Laboratory data

- K (78 K): elastic constant C11 (measured) 4.05 GPa
- ZnS (F-43m, sphalerite, 298 K): elastic constant C11 (measured) 102 GPa
- Mg2SiO4 (wadsleyite, adiabatic, 298 K): elastic constant C11 (measured) 360 GPa
- Si (cubic, 298 K): elastic constant C11 (measured) 166 GPa
- CdS (hexagonal, 298 K): elastic constant C11 (measured) 87 GPa
- CaF2 (298 K): elastic constant C11 (measured) 164.2 GPa
- Pb (fcc, adiabatic, 293 K): elastic constant C11 (measured) 48.3 GPa
- CoO (110 K): elastic constant C11 (measured) 307 GPa